Measured properties

[lab-measured] CsRbKTbF7 (cubic, (NH4)3ZrF7 type): unit cell = a = 9.399 Å
[lab-measured] IrMo3 (P42/mnm, D8b): unit cell = a = 9.631 Å, c = 4.956 Å
[lab-measured] Na0.06Ca0.75Mg0.79Fe0.27Mn0.01Ti0.04Al0.38Si1.73O6 (augite): unit cell = a = 9.707 Å, b = 8.858 Å, c = 5.274 Å
[lab-measured] ThN (Fm-3m, rock salt): unit cell = a = 5.159 Å
[lab-measured] GeS (orthorhombic): unit cell = c = 3.65 Å
[lab-measured] GeMn2S4 (olivine type): unit cell = a = 12.776 Å, b = 7.441 Å, c = 6.033 Å
[lab-measured] Cd2InTe3I (Fm-3m, defect NaCl type, after annealing at 1400 C under 4.0 GPa): unit cell = a = 6.151 Å
[lab-measured] Ni(H2O)6SiF6 (J6_1 type): unit cell = a = 9.27 Å, c = 9.52 Å
[lab-measured] S (orthorhombic, S8 rings): unit cell = a = 10.465 Å, b = 12.866 Å, c = 24.486 Å
[lab-measured] TaCl4F (I-4, tetragonal): unit cell = a = 12.71 Å, c = 7.84 Å
[lab-measured] Na2CsC60 (fcc, sample No. 2 of two with same nominal composition): unit cell = a = 14.176 Å
[lab-measured] MnBe2 (P63/mmc, MgZn2 type (C14)): unit cell = a = 4.23 Å, c = 6.91 Å
[lab-measured] (NH4)2Cd2(SO4)3 (P213, langbeinite): unit cell = a = 10.35 Å
[lab-measured] Dy (P63/mmc, hcp): unit cell = a = 3.58 Å, c = 5.62 Å
[lab-measured] CdAl2Te4 (structure assignment uncertain, 298 K): unit cell = a = 6.011 Å, c = 12.21 Å
[lab-measured] Cs3Dy2Br9 (R-3c, powder, Cs3Tl2Cl9 type): unit cell = a = 13.638 Å, c = 19.35 Å